Experimental results

formula, source, monoclinic angle β [°]
"K6Mo7O22(O2)2(H2O)10 (not fully stoichiometric, P21/c setting)", experimental, 104